Table 3. Band gap of some solids
Material	E_g (eV)
GeRh	0
LaRh2	0
Mo0.8Rh0.2	0
B4Rh4Tm	0